Values from experiment

| compound | bond length [Å], measured |
|---|---|
| P4N4F8 (cyclic tetramer, for P-N) | 1.51 |
| PtBr3 (mean, Pt(II) site, for Pt-Br) | 2.445 |